Experimental results

composition	linear thermal expansion coefficient (experimental) [10⁻⁶/K]
TiC (Fm-3m, 300 to 800 K)	7.85
PtSi (298 K)	14
Pr0.15Ce0.8Gd0.05O2 (Fm-3m, ceramic, fluorite, oxygen-deficient (O2-δ), 88% dense, 298 to 1073 K)	12.8
TiN (Fm-3m, NaCl type, 866 to 1700 K)	9
Li2B4O7 (in the basal plane)	11.1
Cu (hard drawn)	16.9
Th0.961U0.039O2 (powder, 4 wt% UO2, average lattice expansion, along a)	10.09
Bi0.84Sb0.16 (well-annealed alloy, 10 wt% Sb, provisional, 500 K)	11.9
In0.76Ga0.24As0.55P0.45 (300 K)	5.3
SiO2 (amorphous, fused silica, 243 to 343 K)	0.43
TiC (mean over range, 273 to 1273 K)	7.4
Al2SiO5 (P-1, kyanite, 298 to 573 K)	8.8
Y2Mo3O12 (1 mol% Ce3+ doped, after release of crystal water)	-9.22
CoFe2O4 (Fd-3m, spinel)	12
NbB2 (hexagonal)	8.6
Al (273 to 373 K)	23